Reported measurements

| composition | ferroelectric Curie temperature [°C], measured |
|---|---|
| SrBi4Ti4O15 (ceramic, orthorhombic Aurivillius, sol-gel prepared ceramic) | 535 |
| Pb0.98Bi0.02Zr0.49Ti0.49Zn0.01Mn0.01O3 (ceramic) | 357 |
| Pb(Zn0.3183Nb0.6367Ti0.045)O3 (Fe-doped) | 143 |
| K2LaNb5O15 | -120 |
| Ba0.95Ca0.05Ti0.95Zr0.05O3 (ceramic, perovskite) | 110 |
| PbTiO3 | 490 |
| PbTiO3 (perovskite, cubic to tetragonal transformation) | 490 |
| PbMg0.1333Nb0.2667Zr0.25Ti0.35O3 (ceramic, textured) | 204 |